Mn22.6Si5.4C4 (triclinic Mn8Si2C) was studied experimentally, and its unit cell equals a = 6.449 Å, b = 6.519 Å, c = 9.944 Å. As measured, CuGa2.5In2.5S4Se4 (film, sphalerite cell, spray-pyrolysed) is found to have a unit cell of a = 5.74 Å. (NH4)3Ga2(PO4)3 (monoclinic) was studied experimentally, and its unit cell equals b = 10.301 Å. GaSe (hexagonal) was studied experimentally, and its unit cell equals a = 3.759 Å.